Measured properties

When InN (film, cyclotron mass, 4.2 K) is measured, the electron mass is 0.053 m_e.

Researchers measured SnO2 (average over directions) and found that its electron mass is 0.25 m_e.

When PbS (n-type, 1-17e17 cm-3, apparent Faraday mass assuming spherical energy surfaces, 77 K) is measured, the electron mass is 0.12 m_e.

Researchers measured GaP (transverse) and found that its electron mass is 0.25 m_e.

When Ge (longitudinal, 4 K) is measured, the electron mass is 1.6 m_e.

Researchers measured SiC (P63mc, 6H, along c, 298 K) and found that its electron mass is 2 m_e.

Researchers measured In2Te3 (α, density-of-states) and found that its electron mass is 0.7 m_e.

When Ge (band curvature mass, single valley, transverse, 298 K) is measured, the electron mass is 0.082 m_e.

When PbSe (Fm-3m, rock salt, transverse, 77 K) is measured, the electron mass is 0.05 m_e.

Researchers measured ZnS (P63mc, wurtzite, in the basal plane) and found that its electron mass is 0.27 m_e.

When GaN (weighted average over directions) is measured, the electron mass is 0.2 m_e.

When Cd0.3Hg0.7Te is measured, the electron mass is 0.022 m_e.

When ZnSb (Pbca, orthorhombic, transverse) is measured, the electron mass is 0.15 m_e.

Researchers measured Hg0.71Cd0.29Te (4.8e+17 carriers per cm³, at Fermi level, degenerate n-type, 300 K) and found that its electron mass is 0.036 m_e.

When InSb is measured, the electron mass is 0.015 m_e.

Researchers measured GaAs (central valley at k=0) and found that its electron mass is 0.067 m_e.

When CdSe (hexagonal, 298 K) is measured, the electron mass is 0.12 m_e.

Researchers measured PbTe (Fm-3m, NaCl type, longitudinal, 4.2 K) and found that its electron mass is 0.19 m_e.

Researchers measured GaAs (F-43m, zincblende) and found that its electron mass is 0.067 m_e.

Researchers measured Ge (3.7e+18 carriers per cm³, conductivity (optical) mass from free-carrier susceptibility, heavily doped n-type) and found that its electron mass is 0.14 m_e.

Researchers measured GaAs (low-field) and found that its electron mass is 0.067 m_e.

Researchers measured HgTe (F-43m, zincblende) and found that its electron mass is 0.027 m_e.

Researchers measured Ge (cyclotron mass, heavy electron branch, along [110], 1 K) and found that its electron mass is 0.36 m_e.

When HgTe (film, 3.2e+15 carriers per cm³, bulk (3D) electrons, (001) MBE film 2.4 um thick) is measured, the electron mass is 0.025 m_e.